Measured properties

Experiments find that KHg2 (Imma, KHg2 type, to hP3-UHg2 type, 298 K) has a transition pressure of 2.5 GPa.
Experiment gives InP (F-43m, zincblende, to NaCl structure, pressure increasing) a transition pressure of 10.8 GPa.
Experiments find that CrN (polycrystal, cubic, to orthorhombic, 298 K) has a transition pressure of 0.6 GPa.
Experiment gives BeSe (ZnS type, to NaCl or NiAs type (coordination 4 to 6)) a transition pressure of 56 GPa.
Experiments find that ZnS (F-43m, zincblende, to rock-salt) has a transition pressure of 16.9 GPa.
Experiment gives HI (molecular solid, to monatomic metal) a transition pressure of 51 GPa.
Experiment gives InVO4 (orthorhombic, to monoclinic wolframite type, approximate) a transition pressure of 6 GPa.
Experiment gives NaCl (Fm-3m, B1, to B2) a transition pressure of 29 GPa.
Experiment gives NaCl (Fm-3m, B1 (rocksalt), to B2 (CsCl) structure) a transition pressure of 29 GPa.
Experiments find that SiO2 (stishovite, to orthorhombic CaCl2 structure, approximate) has a transition pressure of 54 GPa.
Experiment gives Pr (oI16-Pr type, to oC4-U type, 298 K) a transition pressure of 20.5 GPa.
Experiment gives ZnTe (cinnabar, to orthorhombic structure) a transition pressure of 11 GPa.
Experiment gives Fe2SiO4 (olivine, to spinel structure, 873 K) a transition pressure of 3.8 GPa.
Experiment gives H2O (ice III, to ice V, at triple point with liquid, 255.65 K) a transition pressure of 0.35 GPa.
Experiments find that BaCO3 (Pnma, witherite, to post-aragonite phase, postulated P2122, 298 K) has a transition pressure of 8 GPa.
Experiment gives Fe3O4 (Fd-3m, magnetite, inverse spinel, to monoclinic structure, approximate) a transition pressure of 20 GPa.
Experiment gives Bi (III, to phase V, 298 K) a transition pressure of 7.7 GPa.
Experiment gives Bi (tI, incommensurate, to bcc (cI2, W type), 298 K) a transition pressure of 7.7 GPa.
Experiment gives PbVO3 (tetragonal, to cubic, approximate onset, 298 K) a transition pressure of 2 GPa.
Experiments find that Cd0.4Mn0.6Te (F-43m, powder, zincblende, to rocksalt (B1)) has a transition pressure of 2.5 GPa.
Experiment gives AgNO3 (between modifications II and III, 273 K) a transition pressure of 3.1381 GPa.
Experiment gives CaO (Fm-3m, NaCl type, to CsCl type) a transition pressure of 61 GPa.
Experiments find that Pb (298 K) has a transition pressure of 13.4 GPa.
Experiments find that Na (fcc, to cI16) has a transition pressure of 103 GPa.